Reported measurements

| formula | heat of fusion [kJ/mol], measured |
|---|---|
| K2Si4O9 | 48.97 |
| Zn | 6.945 |
| H2O (ice) | 6.02 |
| Na2O | 46.86 |
| KOH | 8.619 |
| Sn | 7.08 |
| Br2 (solid) | 10.57 |
| SiO2 (quartz, metastable melting at 1700 K) | 9.4 |
| LaF3 | 50.2 |
| Co (β) | 16.19 |
| TbBr3 | 38 |
| BaH2 | 25 |
| NaF | 33.48 |
| Ni | 17.66 |
| Na2Si2O5 | 36 |
| GeO2 (I) | 15.02 |